In the laboratory, Nd2S3 (orthorhombic) shows a density of 5.49 g/cm³.
According to lab measurements, MgAl2O4 (Fd-3m, spinel, printed as specific gravity) has a density of 3.6 g/cm³.
According to lab measurements, Rb4Sn4Se10(H2O)1.5 (rhombohedral) has a density of 3.64 g/cm³.
According to lab measurements, Ag3AsS3 has a density of 5.53 g/cm³.
According to lab measurements, VN0.72 (Fm-3m, powder, rock salt (B1), γ, 298 K) has a density of 5.972 g/cm³.
According to lab measurements, As (specific gravity) has a density of 5.7 g/cm³.
According to lab measurements, UIr2 (Fd-3m, MgCu2 type (C15), 293 K) has a density of 19.62 g/cm³.
According to lab measurements, Ga3PO7 (R3m, X-ray density, 293 K) has a density of 4.807 g/cm³.
In the laboratory, FeNi (P4/mmm, tetrataenite, calculated from cell) shows a density of 8.275 g/cm³.
According to lab measurements, KMg(SO4)Cl(H2O)3 (kainite, printed as specific gravity) has a density of 2.15 g/cm³.
According to lab measurements, V2AlC (P63/mmc, theoretical density from lattice parameters) has a density of 4.87 g/cm³.
In the laboratory, CaTe (Fm-3m, B1) shows a density of 4.33 g/cm³.
In the laboratory, Mg(ClO4)2 (298 K) shows a density of 2.6 g/cm³.
According to lab measurements, Tl4GeSe4 (calculated from X-ray cell) has a density of 7.644 g/cm³.
In the laboratory, Fe3Al2Si3O12 (Ia-3d, garnet, given as specific gravity) shows a density of 4.32 g/cm³.
In the laboratory, HgS (cinnabar) shows a density of 8.2 g/cm³.